Measured properties

GaAs (semi-insulating) | experimental | hole mobility 400 cm²/(V s)
InTe | experimental | hole mobility 150 cm²/(V s)